Measured properties

| formula | resistivity [μΩ cm], lab-measured |
|---|---|
| Rb (50 K) | 1.92 |
| Pt0.546Ni0.454 (Pt-20 wt% Ni) | 35 |